formula & method & heat of fusion [kJ/mol] \\
\hline
RbI (Fm-3m, B1) & experiment & 22 \\
Al (99.996% purity) & experiment & 11 \\